formula & method & density [g/cm³] \\
\hline
UO2(OH)2 (Pbca, powder, α, X-ray density) & experiment & 6.71 \\
NiS2 (Pa-3, vaesite, from X-ray cell) & experiment & 4.47 \\
Mg2SiO4 (Fd-3m, γ, spinel type, X-ray density) & experiment & 3.563 \\
S (native sulfur, orthorhombic) & experiment & 2.07 \\
Gd2O2S (powder, Tb-doped phosphor) & experiment & 7.3 \\
Ag2O (cubic, 298 K) & experiment & 7.243 \\
NbN (hexagonal) & experiment & 8.4 \\
CuFeS2 (I-42d, chalcopyrite, 298 K) & experiment & 4.18 \\
BN (P63mc, wurtzite, calculated from X-ray data) & experiment & 3.47 \\
Zr(SO4)2(H2O) (P-1, γ, X-ray density) & experiment & 2.95 \\
Cs2CO3 & experiment & 4.24 \\
Cu7Te5 (orthorhombic, directly measured, natural mineral) & experiment & 7.54 \\